GdMo6Se8 is a metal, with no band gap.

Tl2GeSe3 has a 1.7 eV band gap.